Values from experiment

Researchers measured NiFe2O4 (Fd-3m, inverse spinel, K1, approximate, 293 K) and found that its magnetic anisotropy constant is -0.007 MJ/m³.

Researchers measured NiFe2O4 (polycrystal, spinel, K1, 293 K) and found that its magnetic anisotropy constant is -0.0046 MJ/m³.

When Fe3O4 (Fd-3m, magnetite, cubic spinel, K1) is measured, the magnetic anisotropy constant is -0.0136 MJ/m³.

Researchers measured Co0.03Ni0.97 (K1; composition in %, 293 K) and found that its magnetic anisotropy constant is -0.001 MJ/m³.